When Te (hexagonal, for Te-Te) is measured, the bond length is 2.835 Å.

Researchers measured XeO3 (solid, one of three inequivalent bonds, for Xe-O) and found that its bond length is 1.77 Å.

When InGaZnO4 (powder, for Zn-O) is measured, the bond length is 1.99 Å.

Researchers measured YBa2Cu3O6 (Ba-O(1) bond, for Ba-O) and found that its bond length is 2.773 Å.

When CsNiCl3 (P63/mmc, for Ni-Cl) is measured, the bond length is 2.43 Å.

When MgO (six-coordinate structure, for Mg-O) is measured, the bond length is 2.11 Å.

Researchers measured AgBiSe2 (low-temperature hP12, Bi(2)-Se(2), shortest Bi-Se, for Bi-Se) and found that its bond length is 2.98 Å.

Researchers measured Sc3NiC4 (for Ni-C) and found that its bond length is 2.094 Å.

Researchers measured Pu (Fddd, γ, high-temperature phase, for Pu-Pu) and found that its bond length is 3.03 Å.

Researchers measured La (P63/mmc, hcp, for La-La) and found that its bond length is 3.71 Å.

Researchers measured GeSe2 (tetrahedral modification, for Ge-Se) and found that its bond length is 2.359 Å.

Researchers measured Cs (Im-3m, bcc, for Cs-Cs) and found that its bond length is 5.23 Å.

When AgCuSe (orthorhombic, for Ag-Se) is measured, the bond length is 2.67 Å.

When PtP2 (pyrite type, for P-P, 298 K) is measured, the bond length is 2.172 Å.

Researchers measured YbHCl (P4/nmm, PbFCl type (matlockite), for Yb-Cl) and found that its bond length is 2.92 Å.

Researchers measured LuN (Fm-3m, NaCl type (B1), for Lu-N) and found that its bond length is 2.383 Å.